VC0.5
Band gap: 0 eV

Cr₇C₃
Band gap: 0 eV